Values from experiment

| compound | second-harmonic coefficient [pm/V], experimental |
|---|---|
| PbNb4O11 (at 1064.2 nm, d33) | -8.88 |
| K3Li2Nb5O15 (at 1064 nm, d31) | 6.18 |
| InSe (at 1060 nm, d16, relative to GaAs d14) | 124 |
| KH2PO4 (d14) | 0.503 |